Reported measurements

According to lab measurements, BaIn0.5Nb0.5O3 (tetragonal perovskite, cell of 8 formula units) has a unit cell of c = 8.279 Å.
According to lab measurements, Rb3CoF6 (powder, indexed as cubic, lattice actually slightly distorted) has a unit cell of a = 8.86 Å.
In the laboratory, Cu5.976Hg0.972SiSe6 (cubic) shows a unit cell of a = 10.301 Å.
According to lab measurements, LiAlSiO4 (β-eucryptite) has a unit cell of a = 5.2 Å, c = 11.17 Å.
According to lab measurements, Li13.33(Ge0.333P0.667O4)4 (powder, γII-Li3PO4 type) has a unit cell of a = 10.65 Å, b = 6.166 Å, c = 5.027 Å.
According to lab measurements, HoIn (Pm-3m, CsCl type, 298 K) has a unit cell of a = 3.774 Å.
In the laboratory, YCr0.25Re0.75B4 (298 K) shows a unit cell of a = 5.959 Å, b = 11.521 Å, c = 3.566 Å.
In the laboratory, N (simple cubic, 21 K) shows a unit cell of a = 5.67 Å.
In the laboratory, OsAl (Pm-3m, B2) shows a unit cell of a = 2.999 Å.
In the laboratory, Ag2Sr3Si2S8 (cubic) shows a unit cell of a = 14.027 Å.
According to lab measurements, AlBeSiO4(OH) (euclase) has a unit cell of a = 4.62 Å, b = 14.24 Å, c = 4.75 Å.
In the laboratory, Ag3Pb2Sb3S8 (diaphorite, monoclinic) shows a unit cell of a = 17.852 Å, b = 5.887 Å, c = 15.809 Å.
According to lab measurements, BaMgSiO4 (P63, powder, stuffed tridymite derivative) has a unit cell of a = 9.123 Å, c = 8.75 Å.
In the laboratory, GdC2 (I4/mmm, CaC2 type, along c) shows a unit cell of c = 6.275 Å.
According to lab measurements, SiS2 (SiS2 type) has a unit cell of a = 5.6 Å, b = 5.53 Å, c = 9.55 Å.
In the laboratory, CdO2 (Pa-3, pyrite) shows a unit cell of a = 5.313 Å.
According to lab measurements, SrHg3 (P63/mmc, Ni3Sn type) has a unit cell of a = 6.878 Å, c = 5.097 Å.
According to lab measurements, CsMnCl3 (Pm-3m, CsMnCl3 III (cubic perovskite), high-pressure form) has a unit cell of a = 5.111 Å.
According to lab measurements, Mg (P63/mmc, hcp, along a) has a unit cell of a = 3.209 Å.
According to lab measurements, WS2 has a unit cell of c = 12.35 Å.
In the laboratory, Ba(Ca0.5U0.5)O3 ((NH4)3FeF6 type) shows a unit cell of a = 8.67 Å.
According to lab measurements, GeS2 (orthorhombic) has a unit cell of a = 11.66 Å, b = 22.34 Å, c = 6.86 Å.
According to lab measurements, W (Im-3m, α, bcc) has a unit cell of a = 3.164 Å.
According to lab measurements, AlDy2 (Co2Si type) has a unit cell of a = 6.54 Å, b = 5.08 Å, c = 9.4 Å.